- Si (donor, neutral pair, for S pair): defect level below the conduction band (experimental) 0.19 eV
- LiNbO3 (thermal depth, near-stoichiometric crystal, electron self-trapped on Nb site, for small electron polaron (Nb4+)): defect level below the conduction band (experimental) 0.7 eV
- Si (interstitial, shallower electron trap E1, for V): defect level below the conduction band (experimental) 0.2 eV
- GaAs (F-43m, zincblende, donor, Ga site, for Ge): defect level below the conduction band (experimental) 0.0061 eV
- Ge (donor, level E1, for Au): defect level below the conduction band (experimental) 0.71 eV
- Si (E centre, gamma-irradiated P-doped oxygen-free silicon, for vacancy-phosphorus pair): defect level below the conduction band (experimental) 0.4 eV
- Si (donor, for Cu): defect level below the conduction band (experimental) 0.87 eV
- SiC (P63mc, film, 4H, acceptor, hexagonal Si site, for Ti): defect level below the conduction band (experimental) 0.13 eV